Laboratory data

compound, source, linear thermal expansion coefficient [10⁻⁶/K]
"Zr0.869Ti0.126Hf0.005 (polycrystal, cast alloy, 193 K)", lab-measured, 5.54
"BN (F-43m, zincblende, 294 to 773 K)", lab-measured, 4.8
"Ru (along a, 225 K)", lab-measured, 5.51
AgCl (298 K), lab-measured, 30.01
"SnO2 (P42/mnm, rutile, along c, 843 K)", lab-measured, 6.6
"InN (P63mc, wurtzite, along c, 190 K)", lab-measured, 2.7
"LiAlSiO4 (β-eucryptite, along a)", lab-measured, 9.2
Al (cast), lab-measured, 25.56
"Ca (Im-3m, β, bcc, 740 to 876 K)", lab-measured, 33.6
Au (298 to 373 K), lab-measured, 14.2
Mo (500 K), lab-measured, 5.5
"AgGaTe2 (I-42d, powder, chalcopyrite, along c, 301 K)", lab-measured, -2.83
"BeO (ceramic, 99.4% purity, 298 to 423 K)", lab-measured, 6.4
"Ce2S3 (I-43d, γ, Th3P4-defect structure)", lab-measured, 13.2
"SrB6 (Pm-3m, CaB6 type, mean value)", lab-measured, 6.7
MgO (293 K), lab-measured, 10.2
"YVO4 (I41/amd, zircon, along a, 300 to 943 K)", lab-measured, 3.1
Mg (673 K), lab-measured, 32.5
"YBa2Cu3O7 (oxygen content 7-δ, along c, 298 to 1200 K)", lab-measured, 15
"Cu (polycrystal, commercial-purity wrought copper (Cu-ETP/Cu-FRHC), 293 to 473 K)", lab-measured, 17.3
Cu0.58Ni0.42 (273 to 373 K), lab-measured, 15.2
"YAlO3 (orthorhombic, along a)", lab-measured, 9.5
"B2O3 (amorphous, glass, 0.01 mol% Na2O, 293 to 323 K)", lab-measured, 14.93
"Al2O3 (sapphire, 298 to 973 K)", lab-measured, 8.7